Reported measurements

Experiment gives Ho2Fe3Si5 (P4/mnc, Sc2Fe3Si5 type, for Ho) an effective paramagnetic moment of 10.4 μB.

Experiments find that (NH4)3Cr(OH)6Mo6O18(H2O)7 (P-1, for Cr, 304 K) has an effective paramagnetic moment of 4 μB.

Experiment gives Co(CN)2 (anhydrous, average over high- and low-spin Co, for Co) an effective paramagnetic moment of 3.12 μB.

Experiments find that ErAl3 (Pm-3m, β, for Er) has an effective paramagnetic moment of 9.87 μB.

Experiments find that ZnCo2O4 (for Co) has an effective paramagnetic moment of 1.3 μB.

Experiments find that Cs3Mo2Cl9 (temperature-dependent, coupled Mo-Mo pairs, for Mo, 300 K) has an effective paramagnetic moment of 0.42 μB.

Experiments find that USbTe (P4/nmm, PbFCl type, for U) has an effective paramagnetic moment of 3.4 μB.

Experiment gives U0.9Gd0.1Ga2 (P6/mmm, AlB2 type, average over U and Gd atoms) an effective paramagnetic moment of 3.4 μB.

Experiments find that FeBr2 (CdI2 type, for Fe, 295 K) has an effective paramagnetic moment of 5.71 μB.

Experiment gives Gd2ClC (for Gd) an effective paramagnetic moment of 7.9 μB.

Experiment gives Ho0.6Y0.4Rh2Si2 (polycrystal, for Ho) an effective paramagnetic moment of 10.6 μB.

Experiment gives NpCo2 (Fd-3m, MgCu2 type, for Np) an effective paramagnetic moment of 3.4 μB.

Experiments find that Ni(SO3NH2)2 (from Curie-Weiss fit, diamagnetic correction for anion, for Ni, 84 to 289.2 K) has an effective paramagnetic moment of 2.79 μB.

Experiment gives CrSb (P63/mmc, NiAs type, for Cr) an effective paramagnetic moment of 4.3 μB.

Experiment gives CoS2 (fit above 155 K, for Co) an effective paramagnetic moment of 1.97 μB.

Experiments find that K4Fe(CN)6 (low-spin d6, only temperature-independent paramagnetism, for Fe, 90 K) has an effective paramagnetic moment of 0.16 μB.

Experiment gives FeBr2 (hexagonal, for Fe) an effective paramagnetic moment of 5.62 μB.

Experiment gives Sc2MnRh5B2 (P4/mbm, ordered Ti3Co5B2 type, Curie-Weiss fit above 300 K, for Mn) an effective paramagnetic moment of 4.2 μB.

Experiment gives NiTiO3 (R-3, trigonal, for Ni) an effective paramagnetic moment of 3.2 μB.

Experiment gives Gd5Si1.72Ge2.28 (monoclinic, for Gd) an effective paramagnetic moment of 7.89 μB.

Experiment gives PuPt2 (Fd-3m, cubic Laves phase (MgCu2 type), modified Curie-Weiss fit, bare value before renormalisation, for Pu) an effective paramagnetic moment of 0.9 μB.

Experiments find that ReCl4 (from chi*T after subtracting temperature-independent term 230e-6, for Re, 215 K) has an effective paramagnetic moment of 1 μB.

Experiments find that PuSb (modified Curie-Weiss fit with constant term, not corrected for exchange, for Pu) has an effective paramagnetic moment of 1.01 μB.

Experiments find that Ga0.96Fe0.04As (F-43m, film, zincblende, Curie-Weiss fit above 40 K, grown by MBE at 260 °C, for Fe) has an effective paramagnetic moment of 5.9 μB.